Values from experiment

[lab-measured] GaAs0.34Sb0.66 (ceramic, lattice part, hot pressed, 300 K): thermal conductivity = 0.055 W/(cm K)
[lab-measured] W (1600 K): thermal conductivity = 1.02 W/(cm K)
[lab-measured] NbC0.855 (ceramic, pressed and sintered, 298.2 K): thermal conductivity = 0.107 W/(cm K)
[lab-measured] Y3Fe5O12 (microwave ferrite substrate): thermal conductivity = 0.06 W/(cm K)